In the laboratory, Cu (rounded engineering mean value, 293 K) shows a thermal conductivity of 383.8 W/(m K). According to lab measurements, Mg (solid at the melting point) has a thermal conductivity of 145 W/(m K). In the laboratory, Na (bcc, 298 K) shows a thermal conductivity of 142 W/(m K). According to lab measurements, Pd (1500 K) has a thermal conductivity of 110 W/(m K). In the laboratory, Ag0.8Pd0.2 shows a thermal conductivity of 92 W/(m K). In the laboratory, Al2O3 (ceramic, α, purity above 99.97%) shows a thermal conductivity of 30 W/(m K). In the laboratory, Al (99.5% purity, 293 K) shows a thermal conductivity of 204 W/(m K). According to lab measurements, Zr (α, 293 K) has a thermal conductivity of 22.7 W/(m K).